Measured properties

formula	smallest direct gap (measured) [eV]
CaTiO3 (film, polycrystalline film, low-energy EELS)	4.4